Measured properties

As measured, CdSe is found to have a Knoop hardness of 90 kgf/mm².
As measured, KCl (200 g load, along [100]) is found to have a Knoop hardness of 9.3 kgf/mm².
As measured, ZrO2 (ceramic, typical value) is found to have a Knoop hardness of 1160 kgf/mm².
As measured, BP (F-43m, sphalerite) is found to have a Knoop hardness of 3200 kgf/mm².